[measured] CuInSnSe4 (tetragonal): unit cell = a = 5.7 Å
[measured] Rb3TiF7 (P4/mbm, K3SiF7 type): unit cell = a = 8.2 Å, c = 5.98 Å
[measured] Re2B5 (P63/mmc, W2B5 type): unit cell = a = 2.97 Å, c = 13.8 Å
[measured] La2S3 (orthorhombic): unit cell = a = 7.58 Å, b = 4.14 Å